{"formula": "Cu3ErS3 (P-3, trigonal)", "source": "lab-measured", "unit cell": "a = 3.874 Å, c = 6.332 Å"}
{"formula": "YbIr1.1Sn3.6 (cubic, approximate composition)", "source": "lab-measured", "unit cell": "a = 13.751 Å"}
{"formula": "B (R-3m, β-rhombohedral, hexagonal axes)", "source": "lab-measured", "unit cell": "a = 10.944 Å"}
{"formula": "GdC2 (I4/mmm, CaC2 type, tetragonal)", "source": "lab-measured", "unit cell": "a = 3.71 Å, c = 6.275 Å"}
{"formula": "MnO2 (P42/mnm, β, rutile type)", "source": "lab-measured", "unit cell": "a = 4.396 Å, c = 2.871 Å"}
{"formula": "ZnSO4(H2O)7 (goslarite)", "source": "lab-measured", "unit cell": "a = 11.799 Å, b = 12.05 Å, c = 6.822 Å"}
{"formula": "MoAl4 (WAl4 type)", "source": "lab-measured", "unit cell": "a = 5.255 Å, b = 17.768 Å, c = 5.225 Å"}
{"formula": "Fe2VAl (Fm-3m, L2_1)", "source": "lab-measured", "unit cell": "a = 5.762 Å"}
{"formula": "YBa2Cu3O7 (ceramic, orthorhombic I, oxygen-deficient, O content not stated; before laser irradiation)", "source": "lab-measured", "unit cell": "c = 11.672 Å"}
{"formula": "KAl2(AlSi3O10)(OH)2 (muscovite-1M)", "source": "lab-measured", "unit cell": "a = 5.208 Å, b = 8.995 Å, c = 10.275 Å"}
{"formula": "Cu0.777Mn0.223 (powder, α, 302 K)", "source": "lab-measured", "unit cell": "a = 3.695 Å"}
{"formula": "PmOF (P4/nmm, γ, tetragonal)", "source": "lab-measured", "unit cell": "a = 3.98 Å, c = 5.58 Å"}
{"formula": "EuSO4 (powder)", "source": "lab-measured", "unit cell": "b = 5.356 Å"}
{"formula": "Cu2ZnSnS4 (I-4, kesterite)", "source": "lab-measured", "unit cell": "a = 5.427 Å, c = 10.854 Å"}
{"formula": "Th (Im-3m, β, bcc, high-temperature phase, stable 1400 to 1750 C)", "source": "lab-measured", "unit cell": "a = 4.11 Å"}
{"formula": "LiAlSi2O6 (spodumene)", "source": "lab-measured", "unit cell": "a = 9.52 Å, b = 8.32 Å, c = 5.25 Å"}